Values from experiment

Researchers measured Ni (adiabatic, 293 K) and found that its elastic constant C44 is 123.8 GPa.

Researchers measured W (Im-3m, bcc, 298 K) and found that its elastic constant C44 is 160.6 GPa.

Researchers measured KNO3 (293 K) and found that its elastic constant C44 is 6.7 GPa.

When NaCl is measured, the elastic constant C44 is 12.65 GPa.

When GaSb (adiabatic, 298 K) is measured, the elastic constant C44 is 43.3 GPa.

Researchers measured AlSb (cubic) and found that its elastic constant C44 is 40.8 GPa.

Researchers measured RuO2 (Pa-3, cubic Pa-3) and found that its elastic constant C44 is 144 GPa.

When Ni (Fm-3m, fcc) is measured, the elastic constant C44 is 125 GPa.

When PbMoO4 (I41/a, wulfenite, 298 K) is measured, the elastic constant C44 is 26.4 GPa.

Researchers measured TeO2 (paratellurite, 298 K) and found that its elastic constant C44 is 26.5 GPa.

Researchers measured W and found that its elastic constant C44 is 153 GPa.

When Zr (P63/mmc, α, hcp, adiabatic, 292.85 K) is measured, the elastic constant C44 is 32.07 GPa.

When (ZrO2)0.8792(Y2O3)0.1208 (cubic, 293 K) is measured, the elastic constant C44 is 61.8 GPa.

Researchers measured Cd (hexagonal, 298 K) and found that its elastic constant C44 is 20.4 GPa.

When NaCl (Fm-3m, halite, 298 K) is measured, the elastic constant C44 is 12.84 GPa.

Researchers measured NaCl (Fm-3m, halite, 298 K) and found that its elastic constant C44 is 12.8 GPa.

Researchers measured TlBr0.5I0.5 (cubic, 298 K) and found that its elastic constant C44 is 5.79 GPa.

When NbN (film, cubic single-crystal film) is measured, the elastic constant C44 is 125 GPa.

When KCl (extrapolated to 0 K, 0 K) is measured, the elastic constant C44 is 6.6 GPa.

Researchers measured Th (80 K) and found that its elastic constant C44 is 51.1 GPa.

Researchers measured CeB6 (Pm-3m, CsCl-type) and found that its elastic constant C44 is 81 GPa.

Researchers measured KBr (473 K) and found that its elastic constant C44 is 4.85 GPa.

When Mg2Pb is measured, the elastic constant C44 is 30.9 GPa.

Researchers measured Al (cubic) and found that its elastic constant C44 is 28.4 GPa.